Measured properties

[lab-measured] BN (cubic (c-BN)): elastic constant C12 = 190 GPa
[lab-measured] Ir (cubic, 300 K): elastic constant C12 = 242 GPa
[lab-measured] Lu (P63/mmc, hcp, adiabatic, 300 K): elastic constant C12 = 32 GPa
[lab-measured] Na (cubic, 299 K): elastic constant C12 = 6.22 GPa
[lab-measured] Bi12SiO20 (cubic, 298 K): elastic constant C12 = 29.7 GPa
[lab-measured] Cu0.72Zn0.28 (28% Zn): elastic constant C12 = 111 GPa
[lab-measured] ZnO (P63mc, zincite, constant electric field, 298 K): elastic constant C12 = 117.7 GPa
[lab-measured] SiO2 (quartz, rotated AT-cut plate axes, not standard crystal axes): elastic constant C12 = -8.2246 GPa
[lab-measured] TeO2 (tetragonal, 298 K): elastic constant C12 = 51.55 GPa
[lab-measured] Al (298 K): elastic constant C12 = 63.9 GPa
[lab-measured] Se (amorphous, 298 K): elastic constant C12 = 6.98 GPa
[lab-measured] Sn (white tin, 288 K): elastic constant C12 = 61.56 GPa
[lab-measured] Ne (Fm-3m, fcc, 24.3 K): elastic constant C12 = 0.74 GPa
[lab-measured] Mg2SiO4 (γ): elastic constant C12 = 112 GPa
[lab-measured] BaF2 (Fm-3m, CaF2 type, 295 K): elastic constant C12 = 38.54 GPa
[lab-measured] BaSO4 (barite, 298 K): elastic constant C12 = 52.3 GPa